- Ag (298 K): standard entropy (measured) 42.712 J/(mol K)
- In(OH)3: standard entropy (measured) 100 J/(mol K)
- CuBiSe2 (298 K): standard entropy (measured) 189.8 J/(mol K)
- Nd (hcp, 298 K): standard entropy (measured) 71.09 J/(mol K)